Experimental results

Researchers measured PrFe7 and found that its Curie temperature is 280 K.
When Y(Co0.87Al0.13)2 is measured, the Curie temperature is 7 K.
Researchers measured Co0.60Ga0.40 (quenched sample) and found that its Curie temperature is 200 K.
Researchers measured Eu2SiO4 and found that its Curie temperature is 5.4 K.
Researchers measured SmFe4Co6SiC0.5 (I41/amd, polycrystal, BaCd11 type) and found that its Curie temperature is 624 K.
When Fe2B is measured, the Curie temperature is 1013 K.
When Gd5Si2Ge2 (first-order magnetostructural transition, monoclinic paramagnetic to orthorhombic ferromagnetic) is measured, the Curie temperature is 276 K.
When Sr1.85Eu0.15FeMoO6 (I4/m, polycrystal, tetragonal double perovskite) is measured, the Curie temperature is 409 K.